Researchers measured CdSO4 (shortest Cd-O bond, for Cd-O) and found that its bond length is 2.228 Å.

Researchers measured Ni0.25Pt3O4 (for Pt-Pt) and found that its bond length is 2.8 Å.